Co2SiO4 (olivine, Pbnm setting) was studied experimentally, and its unit cell equals a = 4.781 Å, b = 10.3 Å, c = 6 Å.
Rb2BeF4 was studied experimentally, and its unit cell equals a = 7.649 Å, b = 10.184 Å, c = 5.87 Å.
As measured, TmFe2O4 (R-3m, (1,1)-type) is found to have a unit cell of a = 3.472 Å.
La2Hf2O7 (Fd-3m, pyrochlore) was studied experimentally, and its unit cell equals a = 10.78 Å.